Reported measurements

Si (intrinsic, 300 K) | experimental | electron mobility 0.14 m²/(V s)
Ga0.33In0.67Sb (polycrystal, 300 K) | experimental | electron mobility 1.3 m²/(V s)
GaSb (zincblende, 298 K) | experimental | electron mobility 0.4 m²/(V s)
CdTe (highest reported value, Hall, 300 K) | experimental | electron mobility 0.12 m²/(V s)
Si (intrinsic) | experimental | electron mobility 0.16 m²/(V s)
InSb (polycrystal, n-type, 473 K) | experimental | electron mobility 3 m²/(V s)
Ga0.5In0.5Sb (polycrystal, 300 K) | experimental | electron mobility 0.8 m²/(V s)
In0.53Ga0.47As (film, 2.2e+14 carriers per cm³, undoped, at 0.02 T, epitaxial on InP, Hall, 300 K) | experimental | electron mobility 0.73 m²/(V s)